Values from experiment

- YSr2Cu2.6Fe0.4O7 (relative to alpha-Fe; doublet II, square-pyramidal Cu(2) site; oxygen content nominal, for Fe, 298 K): isomer shift (measured) 0.03 mm/s
- FeSbO4 (relative to BaSnO3 source, for Sb, 4.2 K): isomer shift (measured) -0.06 mm/s
- SnS (relative to SnO2, for Sn): isomer shift (measured) 3.16 mm/s
- Zn0.93Fe0.07O (P63mc, powder, zincite, relative to alpha-Fe; as-milled, nominal composition, for Fe, 298 K): isomer shift (measured) 0.22 mm/s
- Te (dilute 197Au impurity in the host lattice, against metallic gold, for Au): isomer shift (measured) 1.9 mm/s
- Sn (I41/amd, β, against room-temperature BaSnO3, for Sn, 298 K): isomer shift (measured) 2.553 mm/s
- Mg0.914Fe0.076Al1.999O4 (Fd-3m, spinel, vs room-temperature alpha-iron; tetrahedral Fe2+, minor doublet; natural, unannealed, for Fe, 80 K): isomer shift (measured) 1.06 mm/s
- ZnAl2O4 (Fd-3m, spinel, centre shift including second-order Doppler shift, relative to wurtzite ZnO, A site, for Zn, 4.2 K): isomer shift (measured) -0.01319 mm/s
- Fe0.651Ni0.349 (fcc, against alpha-Fe, middle-field component, for Fe, 298 K): isomer shift (measured) -0.003 mm/s
- Fe2F5(H2O)7 (Fe3+ first of two fitted sites, relative to metallic iron at RT, for Fe, 298 K): isomer shift (measured) 0.462 mm/s
- K4Ru(CN)6 (relative to Ru metal, for Ru): isomer shift (measured) -0.25 mm/s
- CePt2 (195Pt 99 keV transition, relative to Pt metal, for Pt, 4.2 K): isomer shift (measured) -1.34 mm/s